When P (black phosphorus, direct) is measured, the band gap is 0.3 eV.
Researchers measured Ba2SnS3F2 (powder, orthorhombic) and found that its band gap is 3.21 eV.
When CuInSe2 (film, absorber layer in solar cell, 298 K) is measured, the band gap is 1.02 eV.
When Si0.7N0.3 (amorphous, film, plasma-deposited from SiH4 and NH3) is measured, the band gap is 2.3 eV.
Researchers measured AlP (F-43m, zincblende, indirect, 300 K) and found that its band gap is 2.42 eV.
Researchers measured HgI2 (approximate) and found that its band gap is 2.3 eV.
Researchers measured Bi2Te3 (indirect, optical absorption, 300 K) and found that its band gap is 0.13 eV.
Researchers measured NaBr and found that its band gap is 7.1 eV.
Researchers measured ZnO (P63mc, wurtzite, 298 K) and found that its band gap is 3.37 eV.
Researchers measured MgO (Fm-3m, rock-salt, approximate value) and found that its band gap is 8.0 eV.
Researchers measured TiO2 (approximate value) and found that its band gap is 3.2 eV.
Researchers measured SnTe and found that its band gap is 0.17 eV.
When CdGeAs2 (chalcopyrite) is measured, the band gap is 0.53 eV.
When ZnSb is measured, the band gap is 0.48 eV.
Researchers measured AlSb (F-43m, zincblende, indirect, 77 K) and found that its band gap is 1.67 eV.
When In0.06Ga0.94As (direct, strain relieved, Varshni fit extrapolated to 0 K, photoreflectance, 0 K) is measured, the band gap is 1.42 eV.
When Ga2S3 is measured, the band gap is 3.2 eV.
Researchers measured MnF2 (polymorph uncertain) and found that its band gap is 9.9 eV.
When CdGeP2 (I-42d, chalcopyrite, direct, 298 K) is measured, the band gap is 1.72 eV.
Researchers measured Cu2O (from exciton series limit, optical absorption, 77 K) and found that its band gap is 2.17 eV.
Researchers measured U3Ni3Sb4 (I-43d, polycrystal, Y3Au3Sb4 type, thermal gap from exp(Eg/2kT) fit above about 230 K, resistivity and Hall effect) and found that its band gap is 0.27 eV.
Researchers measured ZnO (film, pulsed laser deposited on sapphire) and found that its band gap is 3.28 eV.
When Te (α, 300 K) is measured, the band gap is 0.35 eV.
Researchers measured InAs0.02Sb0.98 (direct, optical absorption edge, 298 K) and found that its band gap is 0.16 eV.
When ZnO (direct, lowest critical point energy E0A, spectroscopic ellipsometry) is measured, the band gap is 3.45 eV.
When SiSn2S4 (monoclinic) is measured, the band gap is 2.0 eV.
Researchers measured ZnS (P63mc, wurtzite, direct) and found that its band gap is 3.67 eV.
Researchers measured Si (indirect, approximate value, 300 K) and found that its band gap is 1.1 eV.
When SiC (3C, indirect, low temperature) is measured, the band gap is 2.4 eV.
Researchers measured Ga0.12Bi1.8Fe1.08SbO7 (Fd-3m, pyrochlore) and found that its band gap is 1.9 eV.
Researchers measured AlN (film, direct, extrapolated from squared intensity, EELS) and found that its band gap is 6.4 eV.
When Cu2Ba6NiSn4S16 (cubic) is measured, the band gap is 0.82 eV.